Q: What Curie temperature has been measured for Fe (technical-purity iron)?
A: 770 °C.

Task: give the experimental result for Ni (fcc).
Answer: Curie temperature 357 °C

Task: give the experimental result for MnAs (P63/mmc, NiAs type, first-order transition to paramagnetic state).
Answer: Curie temperature 40 °C

Task: give the experimental result for NdFe9.8Si3.2 (amorphous, melt-spun, mostly amorphous).
Answer: Curie temperature 180 °C

Task: give the experimental result for MnFe2O4 (Fd-3m, spinel).
Answer: Curie temperature 300 °C

Task: give the experimental result for Dy.
Answer: Curie temperature -188 °C

Task: give the experimental result for Ba2Mn2Fe12O22 (Y-type).
Answer: Curie temperature 290 °C

Q: What Curie temperature has been measured for CoCrFeO4 (film, approximate)?
A: 150 °C.